{"formula": "Co (average of experimental values, 298 K)", "source": "measured", "shear modulus [GPa]": 72.98}
{"formula": "KCl (Fm-3m, rock salt, Hill average of single-crystal elastic constants, 298 K)", "source": "measured", "shear modulus [GPa]": 9.59}
{"formula": "Mg (300 K)", "source": "measured", "shear modulus [GPa]": 17.4}
{"formula": "ZnSe (F-43m)", "source": "measured", "shear modulus [GPa]": 29.1}
{"formula": "NaAlSiO4 (nepheline, natural mineral, Vishnevya Mts)", "source": "measured", "shear modulus [GPa]": 31.2}
{"formula": "Ag", "source": "measured", "shear modulus [GPa]": 28.7}
{"formula": "Cr", "source": "measured", "shear modulus [GPa]": 116}
{"formula": "SnF2 (monoclinic, Hill average of single-crystal constants, 293 K)", "source": "measured", "shear modulus [GPa]": 12.06}